Ag (273 to 373 K) was studied experimentally, and its volume thermal expansion coefficient equals 58.31 10⁻⁶/K. LiIO3 (α, 295 K) was studied experimentally, and its volume thermal expansion coefficient equals 96.7 10⁻⁶/K. (Mg0.91Fe0.09)2SiO4 (Fd-3m, ringwoodite, thermal pressure fit to high-pressure data, Shim gold pressure scale, 300 K) was studied experimentally, and its volume thermal expansion coefficient equals 24 10⁻⁶/K. As measured, Ni is found to have a volume thermal expansion coefficient of 38 10⁻⁶/K. KBr (75 K) was studied experimentally, and its volume thermal expansion coefficient equals 74.4 10⁻⁶/K. As measured, LiF (mean over a range from 273 K) is found to have a volume thermal expansion coefficient of 92 10⁻⁶/K. NH4Cl (solid, 195 to 292 K) was studied experimentally, and its volume thermal expansion coefficient equals 280 10⁻⁶/K. Na (bcc) was studied experimentally, and its volume thermal expansion coefficient equals 216 10⁻⁶/K.